Reported measurements

## GdRu2Al10 (Cmcm, YbFe2Al10 type)
Experimental results
Néel temperature: 17.5 K